Experimental results

## NaGe (mP32, closest Na-Ge approach, for Na-Ge)
Lab-measured results
bond length: 2.94 Å